Experimental results

## UO2 (given as specific gravity)
Measured results
density: 11 g/cm³

## SnSe (theoretical (X-ray) density, 300 K)
Measured results
density: 6.2 g/cm³

## RbHg(SCN)3 (monoclinic)
Measured results
density: 3.2 g/cm³

## C60 (Immm, orthorhombic 2D polymer, polymerized at 2.5 GPa, 500 C)
Measured results
density: 1.9 g/cm³